Experimental results

formula, source, Young's modulus [GPa]
"Pt0.678Rh0.322 (20 wt% Rh, 298 K)", measured, 246
LiF, measured, 112
"Al2O3 (ceramic, density 3.90 g/cm3)", measured, 370
Tb (hcp), measured, 57
Sc (hcp), measured, 76
"TaC (face centered cubic, 1923 K)", measured, 455
"Pd (bulk reference value, conventional grain size)", measured, 123
"Al2O3 (ceramic, commercial grade, about 90% dense, 294 K)", measured, 277
"Cu0.683Ni0.317 (polycrystal, 298 K)", measured, 144
"Si (Fd-3m, diamond, lightly doped, along [111], 300 K)", measured, 190
Fe (along [111]), measured, 273
Al2O3 (fused aluminum oxide bearing material), measured, 345
"SiC (ceramic, pressureless sintered)", measured, 440
"Si3N4 (amorphous, film)", measured, 222
"Co72.5Si12.5B15 (amorphous, melt-spun wire, 100-160 um diameter)", measured, 120
"Fe (annealed, 293 K)", measured, 208
Mo, measured, 296
"Si (Fd-3m, diamond, along [100])", measured, 130
"MgAl2O4 (ceramic, spinel)", measured, 273
"Si3N4 (amorphous, film)", measured, 325
"Cu (from single-crystal elastic compliances, along [111], 298 K)", measured, 191
"SiC (polycrystal, cubic, 293 K)", measured, 402
"Al2O3 (ceramic, alpha, hot-pressed cutting tool, zero porosity)", measured, 414
Cu (fcc), measured, 120
"ZrO2 (ceramic, engineering ceramic)", measured, 240
"Nd0.2Dy0.2Ho0.2Y0.2Er0.2TaO4 (film, plasma-sprayed coating)", measured, 137
Cu (commercial metal), measured, 125
CaF2 (Fm-3m), measured, 110
"TaBe12 (tetragonal, 1783 K)", measured, 69
"Mg2Pb (from cubic elastic compliance, 1/s11, along [100])", measured, 61
"SiO2 (amorphous, fused silica, continuous fiber, tensile modulus, 298 K)", measured, 69
"Fe (Im-3m, bcc)", measured, 196